Values from experiment

When TaC0.93 (Fm-3m, B1, computed per mole of metal atoms only, calorimetric) is measured, the Debye temperature is 483 K. When C (diamond, fit to whole heat capacity curve, calorimetric) is measured, the Debye temperature is 1860 K. When As2O3 (calorimetric) is measured, the Debye temperature is 140 K. When Al2O3 is measured, the Debye temperature is 986 K.